Laboratory data

Ni (enthalpy of atomization at room temperature, 298 K) by measurement -> cohesive energy 431 kJ/mol
V (bcc) by measurement -> cohesive energy 510.4 kJ/mol
Ga (orthorhombic, atomization enthalpy at 298 K, 298 K) by measurement -> cohesive energy 277 kJ/mol
W (sublimation enthalpy to atoms at 298 K, 298 K) by measurement -> cohesive energy 849.8 kJ/mol
Ga (enthalpy of atomisation at 298 K, 298 K) by measurement -> cohesive energy 272 kJ/mol
Ag (atomization enthalpy at 298 K, 298 K) by measurement -> cohesive energy 284.9 kJ/mol
Pb (heat of sublimation at 0 K, 0 K) by measurement -> cohesive energy 197 kJ/mol
C (sublimation enthalpy to atoms at 298 K, 298 K) by measurement -> cohesive energy 716.68 kJ/mol
Rb (enthalpy of atomisation at 298 K, from standard state, 298 K) by measurement -> cohesive energy 82 kJ/mol
NaCl (enthalpy of atomization at 25 C, 298 K) by measurement -> cohesive energy 640 kJ/mol
Eu (standard enthalpy of atomization) by measurement -> cohesive energy 175 kJ/mol
Ar (solid, enthalpy of sublimation, not extrapolated to 0 K) by measurement -> cohesive energy 7.7 kJ/mol